The valence and conduction bands of Tl4Sn5S12 are separated by about 1.51 eV.

The valence and conduction bands of AgAlSnSe4 are separated by 1.85 eV.